[measured] LiH (low temperature): electronic permittivity = 3.6
[measured] Xe (solid, low-frequency optical dielectric constant of bulk solid): electronic permittivity = 2.22
[measured] PbS (298 K): electronic permittivity = 17.2
[measured] LiF (from n squared): electronic permittivity = 1.9